Some typical values of the band gap are 1.5 eV for CuLaPbS3 and 2.69 eV for PbVO2(SeO3)F.